Measured properties

AgGaTe2 (298 K) | measured | formation enthalpy -120 kJ/mol